Values from experiment

| composition | refractive index, experimental |
|---|---|
| CaC2 (at 589 nm, tetragonal, 298 K) | 1.75 |
| KNbO3 (at 1064 nm, orthorhombic, greatest principal value) | 2.2574 |
| Tl2Zn(SO4)2(H2O)6 (at 589 nm, monoclinic, middle principal value) | 1.6094 |
| Al2O3 (film) | 1.63 |
| Si (at 413.3 nm) | 5.222 |
| ThSiO4 (P21/c, at 589 nm, huttonite, natural type material, least principal value) | 1.898 |
| RbTiOAsO4 (Pna21, at 1064 nm, orthorhombic, greatest principal value) | 1.885 |
| Ca2Fe2Si5O14(OH) (at 589 nm, babingtonite, greatest principal value) | 1.752 |
| Al (film, at 380 nm, vacuum-evaporated, 1961 high-purity film) | 0.37 |
| CuAl4(SO4)(OH)12(H2O)3 (P21, at 589 nm, chalcoalumite, least principal value) | 1.523 |
| CdSe (at 10600 nm, along c, 293 K) | 2.44 |
| CaAl2(GeO4)2 (at 589 nm, greatest principal value) | 1.647 |
| SiO2 (film, within transparency range) | 1.45 |
| BeMn(PO4)(OH) (P21/c, at 589 nm, väyrynenite, greatest principal value) | 1.664 |
| Gd3Sc2Ga3O12 (garnet, Nd,Cr-codoped) | 1.942 |
| Mg3B7O13Cl (Pca21, at 589 nm, boracite, orthorhombic, middle principal value) | 1.667 |